formula	superconducting temperature (measured) [K]
TlBa2CaCu2O7 (1212, as-synthesized under oxygen pressure, oxygen content not fixed)	50
Ti3Sb (Pm-3n, A15)	5.6